As measured, FeSO4(H2O)7 (298.15 K) is found to have a heat capacity of 94 cal/(mol K).
As measured, Zn(OH)2 (298 K) is found to have a heat capacity of 17 cal/(mol K).
Tl2O (298.15 K) was studied experimentally, and its heat capacity equals 19 cal/(mol K).
Mo2C (293 K) was studied experimentally, and its heat capacity equals 15 cal/(mol K).
As measured, Fe (Im-3m, alpha (bcc), 99.9+% purity, 298 K) is found to have a heat capacity of 6 cal/(mol K).
Al2SiO5 (sillimanite, 300 K) was studied experimentally, and its heat capacity equals 29 cal/(mol K).
Ca2P2O7 (β, 298 K) was studied experimentally, and its heat capacity equals 45 cal/(mol K).
As measured, UN1.73 (body-centred cubic, 298 K) is found to have a heat capacity of 14 cal/(mol K).